{"formula": "SiO2 (tridymite (hexagonal, Z = 8), 493 K)", "source": "experimental", "density [g/cm³]": 2.21}
{"formula": "KAlSi3O8 (monoclinic, 298 K)", "source": "experimental", "density [g/cm³]": 2.56}
{"formula": "Hg2NH2(OH)3 (291 K)", "source": "experimental", "density [g/cm³]": 4.083}
{"formula": "Na3SbS4(H2O)9 (298 K)", "source": "experimental", "density [g/cm³]": 1.806}
{"formula": "Y(IO3)3 (calculated X-ray density)", "source": "experimental", "density [g/cm³]": 5.26}
{"formula": "NpSi2", "source": "experimental", "density [g/cm³]": 9.027}
{"formula": "Ge (intrinsic, 300 K)", "source": "experimental", "density [g/cm³]": 5.33}
{"formula": "SrSO4 (celestite)", "source": "experimental", "density [g/cm³]": 3.95}
{"formula": "Bi (A7, 293 K)", "source": "experimental", "density [g/cm³]": 9.8}
{"formula": "AlCl3(NH3)6 (298 K)", "source": "experimental", "density [g/cm³]": 1.412}
{"formula": "Na4P2O7", "source": "experimental", "density [g/cm³]": 2.45}
{"formula": "KCl (Fm-3m, rock salt, X-ray density, 298 K)", "source": "experimental", "density [g/cm³]": 1.987}
{"formula": "Na8Al6Si6O24SO4 (nosean)", "source": "experimental", "density [g/cm³]": 2.3}
{"formula": "Mg6Fe(CO3)(OH)13(H2O)4 (P63/mmc, brugnatellite, calculated from cell)", "source": "experimental", "density [g/cm³]": 2.21}
{"formula": "Na2UF6 (Fm-3m, α, disordered fluorite type, X-ray density)", "source": "experimental", "density [g/cm³]": 5.08}
{"formula": "Mn2(SO4)3 (288 K)", "source": "experimental", "density [g/cm³]": 3.24}